Measured properties

[experimental] WC (whisker, along its axis): Young's modulus = 700 GPa
[experimental] Y3Al5O12 (Ia-3d, garnet, Yb-doped): Young's modulus = 317 GPa